## Pd2Si (C22, hexagonal)
Lab-measured results
unit cell: a = 6.493 Å

## BaZrO3 (perovskite (E2_1), indexed as cubic perovskite type)
Lab-measured results
unit cell: a = 4.19 Å

## ScB12 (I4/mmm, tetragonal)
Lab-measured results
unit cell: a = 5.22 Å, c = 7.35 Å

## CdGa3MnS7 (tetragonal)
Lab-measured results
unit cell: a = 9.3 Å, c = 6 Å

## C (diamond, cF8, 298 K)
Lab-measured results
unit cell: a = 3.567 Å

## MgHAsO4(H2O)7 (roesslerite)
Lab-measured results
unit cell: a = 11.61 Å, b = 25.92 Å, c = 6.728 Å

## NiBr2(H2O)2 (monoclinic)
Lab-measured results
unit cell: a = 7.21 Å, b = 7.23 Å, c = 9.17 Å

## Ca (Fm-3m, α, fcc, electrolytic)
Lab-measured results
unit cell: a = 5.57 Å